- Al2O3 (adiabatic, 298 K): pressure derivative of the bulk modulus (lab-measured) 4.32
- LiF: pressure derivative of the bulk modulus (lab-measured) 5.24
- Th: pressure derivative of the bulk modulus (lab-measured) 4.6
- AlN (4-coordinate): pressure derivative of the bulk modulus (lab-measured) 4.4
- YH3 (hcp): pressure derivative of the bulk modulus (lab-measured) 5
- KCl (298 K): pressure derivative of the bulk modulus (lab-measured) 5.4
- KMgF3 (Pm-3m, cubic perovskite, adiabatic): pressure derivative of the bulk modulus (lab-measured) 5.01
- MgAl2O4 (isothermal): pressure derivative of the bulk modulus (lab-measured) 4.19